Experimental results

Task: give the experimental result for RbI (Fm-3m, NaCl structure, to CsCl structure, 298 K).
Answer: transition pressure 4.3 kbar